{"formula": "CuBiS2 (emplectite, perpendicular to elongation)", "source": "measured", "Vickers hardness [kgf/mm²]": 222}
{"formula": "Pu3Ru", "source": "measured", "Vickers hardness [kgf/mm²]": 200}